Reported measurements

Experiments find that CaF2 (mean coefficient) has a linear thermal expansion coefficient of 24 10⁻⁶/K. Experiments find that Lu2W3O12 (orthorhombic, along a, 400 to 923 K) has a linear thermal expansion coefficient of -9.9 10⁻⁶/K.